## Al10Fe3Ni (hexagonal)
Measured results
unit cell: c = 7.67 Å

## YbNiGa4 (YNiAl4 type)
Measured results
unit cell: a = 4.09 Å, b = 15.58 Å, c = 6.62 Å

## In0.95Sb0.95Zn0.05S0.05 (F-43m, powder, sphalerite, 293 K)
Measured results
unit cell: a = 6.45 Å

## SrMn2Fe16O27 (P63/mmc, powder, W-type hexaferrite)
Measured results
unit cell: a = 5.9 Å, c = 32.8 Å

## Pu (β, monoclinic, 463 K)
Measured results
unit cell: a = 9.28 Å, b = 10.46 Å, c = 7.86 Å

## Cr2GaC (211 MAX phase)
Measured results
unit cell: a = 2.88 Å, c = 12.61 Å

## WS2 (P63/mmc, C7)
Measured results
unit cell: a = 3.16 Å, c = 12.3 Å

## La (Im-3m, γ, body-centered cubic, high-temperature phase, stable above 1150 K)
Measured results
unit cell: a = 4.26 Å

## ThPbO3 (perovskite, distorted perovskite, multiple cell)
Measured results
unit cell: a = 8.95 Å, b = 8.95 Å, c = 8.95 Å

## Ca2.89SiMg0.11O5 (M3)
Measured results
unit cell: a = 33.08 Å, b = 7.03 Å, c = 18.5 Å

## ErBa2Cu3O7 (orthorhombic 123)
Measured results
unit cell: c = 11.64 Å

## Ta3N5 (tetragonal)
Measured results
unit cell: a = 10.27 Å, c = 3.9 Å

## Ni3Al (Pm-3m, L1_2, 298 K)
Measured results
unit cell: a = 3.59 Å

## Fe0.58Zn0.42 (Im-3m, A2, solid solution limit)
Measured results
unit cell: a = 2.95 Å

## Na2CuB3P2O11(OH)(H2O)0.67 (hexagonal)
Measured results
unit cell: a = 11.55 Å, c = 12.31 Å

## Nb8W9O47
Measured results
unit cell: a = 12.25 Å, c = 3.94 Å